Reported measurements

| composition | piezoelectric coefficient d21 [pC/N], experimental |
|---|---|
| Li2SO4(H2O) | -0.2 |